Experimental results

compound & method & unit cell \\
\hline
NbAs2 (As2Nb type) & experiment & a = 9.36 Å, b = 3.38 Å, c = 7.79 Å \\
VO2 (VO2 (B)) & experiment & c = 6.433 Å \\